Laboratory data

In the laboratory, Cs2ReF6 (for Re, 300 K) shows an effective paramagnetic moment of 3.32 μB. According to lab measurements, Tb0.6Gd0.4Al2 (average over both rare earths) has an effective paramagnetic moment of 9.06 μB. According to lab measurements, UNi2Si2 (I4/mmm, ThCr2Si2 type, for U, along c) has an effective paramagnetic moment of 3.67 μB. According to lab measurements, WCl5 (independent of temperature, for W) has an effective paramagnetic moment of 1 μB.